## Zr(NaPO4)2(H2O)3 (self-diffusion in ion exchanger, for Na, 351.95 K)
Measured results
diffusion coefficient: 6.7e-13 cm²/s

## Cd (P63/mmc, polycrystal, hcp, at the melting point, for Cd, 594 K)
Measured results
diffusion coefficient: 1.7e-08 cm²/s

## Ge (interstitial diffusion, for Ag, 983 K)
Measured results
diffusion coefficient: 2e-06 cm²/s

## Se (trigonal, for Se, along c, 490 K)
Measured results
diffusion coefficient: 1e-13 cm²/s

## Si (for Sb, 1273 K)
Measured results
diffusion coefficient: 3e-15 cm²/s

## Si (for Ge, 1429 K)
Measured results
diffusion coefficient: 2e-14 cm²/s

## Ge (for Ni, 1073 K)
Measured results
diffusion coefficient: 4.4e-05 cm²/s

## LiF (from oxidised Mg film (MgO), annealed in air, for Mg, 1073 K)
Measured results
diffusion coefficient: 1.5e-11 cm²/s

## Ge (for Li, 1210 K)
Measured results
diffusion coefficient: 1.5e-05 cm²/s

## Th (polycrystal, β, for Hf, 1693 K)
Measured results
diffusion coefficient: 1.09e-08 cm²/s

## GaP (for S, 1489 K)
Measured results
diffusion coefficient: 1.9e-12 cm²/s

## Si (for B, 1373 K)
Measured results
diffusion coefficient: 1.5e-13 cm²/s